Values from experiment

Q: What diffusion prefactor D0 has been measured for Zr (Im-3m, polycrystal, β, for Nb, 1503 to 1908 K)?
A: 0.00078 cm²/s.

Task: give the experimental result for Pt (dilute, for Ni).
Answer: diffusion prefactor D0 0.00078 cm²/s

Q: What diffusion prefactor D0 has been measured for Mg2SiO4 (olivine, self-diffusion, for O)?
A: 2.3e-06 cm²/s.

Q: What diffusion prefactor D0 has been measured for Mo (for Mo, 2000 to 2200 K)?
A: 2.8 cm²/s.

Q: What diffusion prefactor D0 has been measured for Si (amorphous, film, hydrogenated a-Si:H, about 14 at.% H, for H)?
A: 0.011 cm²/s.

Q: What diffusion prefactor D0 has been measured for Ag0.874In0.126 (for Ag, 846 to 1068 K)?
A: 0.116 cm²/s.

Q: What diffusion prefactor D0 has been measured for Ag (fcc, for Ag)?
A: 0.67 cm²/s.

Task: give the experimental result for MgAl2O4 (for Cr, 1673 to 1923 K).
Answer: diffusion prefactor D0 0.0245 cm²/s

Task: give the experimental result for Fe (Im-3m, α, for Mo, 1023 to 1123 K).
Answer: diffusion prefactor D0 0.3 cm²/s

Q: What diffusion prefactor D0 has been measured for TiAl (P4/mmm, L1_0, fit below 1470 K, for Ni)?
A: 180 cm²/s.

Q: What diffusion prefactor D0 has been measured for Pd (for H)?
A: 0.0084 cm²/s.

Task: give the experimental result for V0.005Zr0.995 (polycrystal, for Zr, 1166 to 1480 K).
Answer: diffusion prefactor D0 4.5e-05 cm²/s